As measured, In2O3 (R-3c, corundum type) is found to have a unit cell of a = 5.49 Å, c = 14.52 Å.